As measured, CdTe (F-43m, zincblende, low-temperature limit) is found to have a bulk modulus of 45 GPa.

As measured, RbBr (cubic, from single-crystal elastic constants, 293 K) is found to have a bulk modulus of 13.8 GPa.

Na0.55WO3 (pseudocubic tetragonal perovskite, C4/mmb) was studied experimentally, and its bulk modulus equals 105 GPa.

Zr (isothermal, 300 K) was studied experimentally, and its bulk modulus equals 94.7 GPa.

NiS was studied experimentally, and its bulk modulus equals 156 GPa.

As measured, Mg2Pb (Fm-3m, Voigt average from measured stiffnesses) is found to have a bulk modulus of 38.6 GPa.

As measured, SiC (F-43m, zincblende) is found to have a bulk modulus of 224 GPa.

As measured, NaCl (Fm-3m, rocksalt, low-temperature limit) is found to have a bulk modulus of 27 GPa.

CsI (from single-crystal elastic constants, 160 K) was studied experimentally, and its bulk modulus equals 13.3 GPa.

Fe2SiO4 (olivine, isothermal) was studied experimentally, and its bulk modulus equals 127 GPa.

As measured, ZnO (P63mc, polycrystal, zincite, isothermal, 99% dense, 298 K) is found to have a bulk modulus of 138.9 GPa.

Sb (trigonal, Reuss value derived from single-crystal elastic constants, 293 K) was studied experimentally, and its bulk modulus equals 36.2 GPa.